Experimental results

B2LaRh3 (hP6 (CaCu5)) | experimental | superconducting temperature 2.82 K
Cd | experimental | superconducting temperature 0.55 K